Values from experiment

- ZnS (P63mc, at 750 nm, wurtzite, in the basal plane): refractive index (experimental) 2.331
- SrSO4 (Pnma, at 589 nm, celestite, gem specimen, least principal value): refractive index (experimental) 1.625
- Rb2PtF6 (middle principal value): refractive index (experimental) 1.541
- NiSO3(H2O)6 (at 589 nm, along c): refractive index (experimental) 1.509
- GaP (infrared material): refractive index (experimental) 2.9
- FeO(OH) (Cmc21, at 589 nm, lepidocrocite, γ, greatest principal value): refractive index (experimental) 2.51
- TiO2 (powder, at 589 nm, pigment): refractive index (experimental) 2.72
- Ag2CO3(NH3)4(H2O) (at 589 nm, middle principal value): refractive index (experimental) 1.66
- CaMnSiO4 (at 589 nm, glaucochroite, least principal value): refractive index (experimental) 1.685
- Si (at 32000 nm): refractive index (experimental) 3.42
- Ca4Al2Fe2O10 (at 589 nm, celite, middle principal value): refractive index (experimental) 2.05
- HIO3 (at 633 nm, α): refractive index (experimental) 1.98
- CaTiO3 (perovskite, approximate, pure mineral): refractive index (experimental) 2.38
- In1.82Sn0.18O3 (film, at 632.8 nm, rf-sputtered, about 100 nm thick, 298 K): refractive index (experimental) 1.97
- CdGeP2 (at 850 nm, in the basal plane, 300 K): refractive index (experimental) 3.4403
- TiO2 (film, at 640 nm, 140 nm thick, substrate at 100 C): refractive index (experimental) 2.22
- CaSiO3 (P21/c, at 589 nm, α, monoclinic S3_3 type, middle principal value): refractive index (experimental) 1.6307
- SiO2 (at 589 nm, α-tridymite, middle principal value): refractive index (experimental) 1.469
- MgAl2O4 (at 589 nm, spinel): refractive index (experimental) 1.71
- NaAl3(PO4)2(OH)4 (at 589 nm, brazilianite, middle principal value): refractive index (experimental) 1.609
- CoSO4(H2O)5 (at 589 nm, least principal value): refractive index (experimental) 1.53
- As2Se3 (amorphous, at 1500 nm): refractive index (experimental) 2.78
- Na16(Si4O6(OH)5)2(Si8O15(OH)6)(OH)10(H2O)28 (C2, at 589 nm, revdite, natural, Khibiny, greatest principal value): refractive index (experimental) 1.481
- Fe2O3 (at 500 nm, α): refractive index (experimental) 3.05